Laboratory data

composition, source, defect level below the conduction band [meV]
"Si (donor, 1s(E) excited state, for As)", experimental, 31
"GaP (donor, P site, optical, for S)", experimental, 110
"Si (double donor, first ionization level (neutral), substitutional, for S)", experimental, 302
"SiC (P63mc, 6H, donor, shallowest site, for N)", experimental, 81
"GaP (donor, for Te)", experimental, 90
"Ge (donor, 1S ground state, lowest valley-orbit level, for P)", experimental, 13
"GaAs (donor, Ga site, for Ge)", experimental, 5.9
"Ge (substitutional donor, second of two levels, for S, 60 to 160 K)", experimental, 250
"SiC (P63mc, 6H, donor, hexagonal C site, for N)", experimental, 85
"SiC (film, 4H, donor, hexagonal site, extrapolated to zero doping, for N)", experimental, 71
"GaN (donor, ion-implanted, for Te)", experimental, 50
"GaN (donor, tentative impurity identification, for Si)", experimental, 29
"Ge (double donor, neutral Se0 ground state A1, for Se)", experimental, 268
"GaP (F-43m, zincblende, donor, on P site, for S)", experimental, 104
"Ga0.65In0.35P (donor, below the X conduction band minimum, for S)", experimental, 170
"Si (donor, second S centre (S'), thermal ionisation energy, for S)", experimental, 102